Laboratory data

composition, source, refractive index
"ZrSiO4 (at 589 nm, zircon (high), mean of highest and lowest indices)", measured, 1.95
"CdS (at 750 nm, hexagonal, along c)", measured, 2.409
"Si (at 550 nm, 300 K)", measured, 4.084
"Y2SiO5 (C2/c, approximate, Nd-doped laser crystal)", measured, 1.8
"CaCO3 (at 200 nm, hexagonal, in the basal plane, 298 K)", measured, 1.9028
"KLaSiO4 (at 589 nm, middle principal value)", measured, 1.867
"LaF3 (at 442 nm, in the basal plane, 300 K)", measured, 1.615
"Fe2O3 (at 671 nm, α, in the basal plane)", measured, 3.01
"CaF2 (at 650 nm, 298 K)", measured, 1.431
Na2SO3 (greatest principal value), measured, 1.565
Na (at 546 nm), measured, 0.052
"Fe2O3 (at 589 nm, haematite)", measured, 3
"H4(NH4)2Al2(PO4)4(H2O)1 (at 589 nm, greatest principal value)", measured, 1.597
"InAs (F-43m, at 826.6 nm, zincblende)", measured, 3.714
"InP (F-43m, zincblende, near the band gap energy, 298 K)", measured, 3.4
"KCl (Fm-3m, at 200.09 nm, sylvite, in air)", measured, 1.7187
"Na2SO4(H2O)10 (at 589 nm, mirabilite)", measured, 1.396
"Cu(UO2)2(PO4)2(H2O)8 (P4/nmm, at 640 nm, metatorbernite, along c)", measured, 1.622
Ir (at 633 nm), measured, 2.528
"Ba (at 500 nm, thin-film databook value)", measured, 0.85
NaCl (at 27000 nm), measured, 1.2
"MgSO4(H2O) (C2/c, at 589 nm, kieserite, least principal value)", measured, 1.52
"(NH4)2SO3(H2O) (at 589 nm, monoclinic, single value listed)", measured, 1.515
"CaCO3 (Pnma, at 589.3 nm, aragonite, least principal value, 293 K)", measured, 1.5309